Laboratory data

PrCo2Si2 by measurement -> magnetic order antiferromagnetic
Y0.999Gd0.001Ba2Cu3O6.02 (powder) by measurement -> magnetic order antiferromagnetic
RbNi0.75Co0.25F3 (6H) by measurement -> magnetic order ferrimagnetic
BaMnF4 (canted, weak ferromagnet) by measurement -> magnetic order antiferromagnetic
NpC0.93 (Fm-3m, powder, NaCl type) by measurement -> magnetic order ferromagnetic
Fe2O3 (α, below Morin transition near 260 K) by measurement -> magnetic order antiferromagnetic
FeRh (Pm-3m, CsCl type, approximate equiatomic composition; ferromagnetic above about 350 K) by measurement -> magnetic order antiferromagnetic
BaMnO3 (hexagonal perovskite) by measurement -> magnetic order antiferromagnetic